{"formula": "Al2TiO5 (at 589 nm, greatest principal value)", "source": "measured", "refractive index": 2.1}
{"formula": "HgS (at 633 nm, trigonal (32), in the basal plane)", "source": "measured", "refractive index": 2.9}
{"formula": "MnFe2(PO4)2(OH)2(H2O)8 (at 589 nm, laueite, greatest principal value)", "source": "measured", "refractive index": 1.7}
{"formula": "Al2O3 (R-3c, corundum, ruby, lightly Cr-doped, along c)", "source": "measured", "refractive index": 1.8}